Measured properties

According to lab measurements, CaAl2Si4O12(H2O)6 (chabazite, 298 K) has a standard entropy of 581 J/(mol K).
In the laboratory, Cu2S (298 K) shows a standard entropy of 116.2 J/(mol K).
According to lab measurements, C (Fd-3m, diamond, 298 K) has a standard entropy of 2.45 J/(mol K).
In the laboratory, HgBr2 (298 K) shows a standard entropy of 171 J/(mol K).